Measured properties

Experiment gives NiSi (MnP type) a melting point of 992 °C.

Experiments find that Sn (99.9% Sn, trace Pb) has a melting point of 232 °C.

Experiments find that Na10V24O64 has a melting point of 578 °C.

Experiment gives NH3 (solid) a melting point of -78 °C.